MgO (1873 K) by measurement -> linear thermal expansion coefficient 16.2 10⁻⁶/K